Reported measurements

Experiment gives Li1.31FeS2 (powder, Fe site 1-2, for Fe) a quadrupole splitting of 1.24 mm/s.
Experiment gives SrFe3Cr9O19 (4f2 site, paramagnetic, for Fe, 467 K) a quadrupole splitting of 0.38 mm/s.